Laboratory data

Q: What unit cell has been measured for TlCl3(H2O)4 (orthorhombic)?
A: a = 6.503 Å, b = 10.673 Å, c = 12.308 Å.

Task: give the experimental result for Tl2SiS3 (triclinic).
Answer: unit cell c = 8.38 Å

Task: give the experimental result for N2H4 (monoclinic, frozen solid).
Answer: unit cell a = 4.53 Å, b = 5.78 Å, c = 3.56 Å

Q: What unit cell has been measured for Mn2Al4Si5O18 (P6/mcc, Mn-indialite (beryl type), 298 K)?
A: a = 9.925 Å, c = 9.29 Å.